Experiments find that Fe0.962Ni0.038 (γ, 0.06 wt% C, for Ni, 1323 to 1573 K) has a diffusion prefactor D0 of 0.46 cm²/s. Experiment gives Si (low doping concentration, for P) a diffusion prefactor D0 of 3.85 cm²/s. Experiments find that Fe0.2471Ni0.7529 (polycrystal, for Cr, 1298 to 1548 K) has a diffusion prefactor D0 of 5 cm²/s. Experiment gives SiO2 (amorphous, for Na, 523 to 846 K) a diffusion prefactor D0 of 0.398 cm²/s. Experiments find that Co0.726Ni0.274 (for Co, 1436 to 1666 K) has a diffusion prefactor D0 of 0.7 cm²/s. Experiment gives CsBr (for Br, 688 to 803 K) a diffusion prefactor D0 of 3.9 cm²/s. Experiment gives Al (for Sn, 649 to 906 K) a diffusion prefactor D0 of 0.84 cm²/s. Experiments find that Al (polycrystal, for Pb, 773 to 876 K) has a diffusion prefactor D0 of 50 cm²/s. Experiments find that Pb (for Sn) has a diffusion prefactor D0 of 3.96 cm²/s. Experiments find that AgCl (in 1 torr Cl2, for Au, 533 to 713 K) has a diffusion prefactor D0 of 0.005 cm²/s. Experiment gives Nb0.8Ti0.2 (interdiffusion, from smoothed plot against composition, for Nb, 1273 to 1863 K) a diffusion prefactor D0 of 0.0025 cm²/s. Experiment gives Ti (polycrystal, β, low-energy term of two-exponential fit, for Cu, 1233 to 1733 K) a diffusion prefactor D0 of 0.0021 cm²/s. Experiments find that Ti0.95Fe0.05 (β, chemical interdiffusion, for Fe, 1173 to 1573 K) has a diffusion prefactor D0 of 0.6 cm²/s. Experiment gives Cd (same parallel and perpendicular to c, for Hg, 428 to 573 K) a diffusion prefactor D0 of 0.212 cm²/s. Experiments find that CsI (for Xe, 473 to 823 K) has a diffusion prefactor D0 of 2 cm²/s. Experiment gives Si (for Ga) a diffusion prefactor D0 of 0.573 cm²/s. Experiment gives Zr (α, chemical diffusion, 0.115 at.% Pu, for Pu, 973 to 1073 K) a diffusion prefactor D0 of 0.1 cm²/s. Experiments find that NaCl (saturation diffusion coefficient, for Pb, 621 to 826 K) has a diffusion prefactor D0 of 0.0175 cm²/s. Experiment gives Al2O3 (R-3c, α, for Ni, 1473 to 1973 K) a diffusion prefactor D0 of 2.5e-06 cm²/s. Experiments find that Fe (α, 0.7-3.0 at% Ti, for Ti, 1348 to 1498 K) has a diffusion prefactor D0 of 3.15 cm²/s. Experiments find that Ta (bcc, dilute solution, for O) has a diffusion prefactor D0 of 0.004 cm²/s. Experiment gives Ge (interstitial mechanism, for Li) a diffusion prefactor D0 of 0.0025 cm²/s. Experiments find that GaAs (intrinsic, As4 pressure about 1 atm, for Ga, 1073 to 1473 K) has a diffusion prefactor D0 of 0.64 cm²/s. Experiments find that Al0.935Ag0.065 (chemical interdiffusion coefficient, for Ag, 773 to 868 K) has a diffusion prefactor D0 of 11 cm²/s.